| composition | Knoop hardness [kgf/mm²], lab-measured |
|---|---|
| InN (P63mc, wurtzite) | 1140 |
| W2C (film, CVD coating on 42CrMo4 steel with Ni-P interlayer, HK0.025) | 2100 |
| C (Fd-3m, (100) face, diamond, along [110]) | 8600 |
| Al2O3 (ceramic, HK0.05 load, >99% pure) | 2030 |